Q: What Debye temperature has been measured for Ba8Zn7.7Ge38.3 (clathrate)?
A: 226 K.

Task: give the experimental result for Hf (calorimetric, 298 K).
Answer: Debye temperature 213 K

Q: What Debye temperature has been measured for C (Fd-3m, diamond, calorimetric, 0 K)?
A: 2240 K.

Task: give the experimental result for Sb2Te3.
Answer: Debye temperature 162 K

Q: What Debye temperature has been measured for CsBr (Pm-3m, CsCl type, elastic)?
A: 136 K.

Q: What Debye temperature has been measured for Ti39.5Zr39.5Ni21 (icosahedral quasicrystal, elastic)?
A: 317 K.

Task: give the experimental result for InP.
Answer: Debye temperature 425 K

Task: give the experimental result for GaSb (F-43m, zincblende, calorimetric, 300 K).
Answer: Debye temperature 240 K

Q: What Debye temperature has been measured for YBa2(Cu0.985Fe0.015)3O7 (Fe-site Debye temperature from 57Fe; oxygen content 7-delta)?
A: 430 K.

Q: What Debye temperature has been measured for Te?
A: 180 K.

Q: What Debye temperature has been measured for Gd (from heat capacity at T near half the Debye temperature, calorimetric)?
A: 160 K.

Q: What Debye temperature has been measured for La (low-temperature limit, calorimetric, 0 K)?
A: 142 K.

Q: What Debye temperature has been measured for Ge (Fd-3m, diamond structure, approximate value)?
A: 370 K.

Task: give the experimental result for Th (fit at T near theta/2, calorimetric).
Answer: Debye temperature 140 K

Q: What Debye temperature has been measured for Cs (from data near half the Debye temperature, calorimetric)?
A: 45 K.

Task: give the experimental result for Re.
Answer: Debye temperature 415 K

Q: What Debye temperature has been measured for W (Bloch-Grüneisen fit to resistivity, resistivity)?
A: 333 K.

Q: What Debye temperature has been measured for PbTe?
A: 150 K.

Q: What Debye temperature has been measured for Cr (bulk value)?
A: 600 K.

Q: What Debye temperature has been measured for GdCo12B6 (calorimetric)?
A: 480 K.

Task: give the experimental result for Hg (α).
Answer: Debye temperature 79 K

Q: What Debye temperature has been measured for KC8 (from in-plane resistivity, approximate Bloch-Gruneisen behaviour, in the basal plane, resistivity)?
A: 378 K.

Task: give the experimental result for RbBr (near 0 K, from T^3 law, calorimetric).
Answer: Debye temperature 131 K

Q: What Debye temperature has been measured for YbB12?
A: 1187 K.

Task: give the experimental result for Si3N4.
Answer: Debye temperature 1248 K

Q: What Debye temperature has been measured for Tl (calorimetric)?
A: 100 K.

Q: What Debye temperature has been measured for CuInS2 (T -> 0 K)?
A: 273 K.

Q: What Debye temperature has been measured for Cs (at T about half the Debye temperature, calorimetric)?
A: 45 K.

Q: What Debye temperature has been measured for In (low-temperature limit, calorimetric, 0 K)?
A: 111 K.

Task: give the experimental result for Zn (calculated from sound speed, elastic).
Answer: Debye temperature 305 K

Q: What Debye temperature has been measured for Ba (calorimetric)?
A: 116 K.

Q: What Debye temperature has been measured for K (calorimetric)?
A: 94 K.